composition	Schottky barrier for holes (lab-measured) [eV]
AlAs ((100) face, MBE (3x2) surface, with Al)	1.11
Si (p-type, thin PtSi film, detector array, with PtSi)	0.277
Si ((100) face, p-type Si, with TiSi2)	0.51
Si ((100) face, p-type, H-terminated surface, annealed at 460 C, interface silicided, with Hf)	0.53
Si ((111) face, p-type, type B epitaxial interface, 7-fold coordinated, with NiSi2)	0.33
SiC (4H, before anneal, with Au)	1.35
InP ((100) face, p-type, chemically etched surface, with Pd, 300 K)	0.82
GaN (p-type, Ti/Al gate stack annealed at 800 C, interface structurally modified, with Ti)	1.6